Reported measurements

In the laboratory, CuGaS2 (I-42d, at 1000 nm, in the basal plane) shows a refractive index of 2.6.